Values from experiment

Q: What superconducting temperature has been measured for ZrRe2 (P63/mmc, C14, MgZn2 type Laves)?
A: 6.8 K.

Task: give the experimental result for YBa2(Cu0.9Zn0.1)3O7 (ceramic).
Answer: superconducting temperature 10 K

Q: What superconducting temperature has been measured for Mo6Pb0.9S7.5 (PbMo6S8 type)?
A: 15.2 K.

Q: What superconducting temperature has been measured for Ti (film, ion-sputtered thin film, enhanced over bulk)?
A: 2.52 K.

Task: give the experimental result for NaFe0.925Co0.075As (approximate).
Answer: superconducting temperature 11 K

Q: What superconducting temperature has been measured for Nb2CS2 (MXene, S-terminated MXene)?
A: 6.4 K.

Q: What superconducting temperature has been measured for Pr2Ba4Cu7O15 (polycrystal, onset; oxygen-deficient (O15-delta), vacuum-reduced 72 h)?
A: 26 K.

Q: What superconducting temperature has been measured for SrFe0.875Co0.125AsF (polycrystal)?
A: 4 K.

Q: What superconducting temperature has been measured for AuIn2 (mean of repeated cooldowns)?
A: 0.20402 K.

Q: What superconducting temperature has been measured for Sr3.8Ca0.2V2O6Fe2As2 (5% Ca substitution for Sr, nominal oxygen content)?
A: 30 K.

Q: What superconducting temperature has been measured for GdBa2Cu3O7 (ceramic, layered perovskite)?
A: 87 K.

Q: What superconducting temperature has been measured for Hg0.78Re0.22Sr2Nd0.59Ca0.41Cu2O6.88 (approximate; vacuum annealed, nominal Hg0.8Re0.2 and Ca 0.4, optimal doping)?
A: 100 K.

Task: give the experimental result for Rb2CsC60.
Answer: superconducting temperature 30 K

Task: give the experimental result for NbSe2 (2H, approximate, ambient pressure).
Answer: superconducting temperature 7.2 K

Task: give the experimental result for IrSi3Th (tI10).
Answer: superconducting temperature 1.75 K

Q: What superconducting temperature has been measured for Nb3Sn0.92Al0.08 (Pm-3n, A15, about 8% Al substituted for Sn, maximum Tc)?
A: 18.6 K.